| compound | core-level binding energy [eV], lab-measured |
|---|---|
| Nb (2s, for Nb) | 2695.5 |
| Re (O2, for Re) | 46 |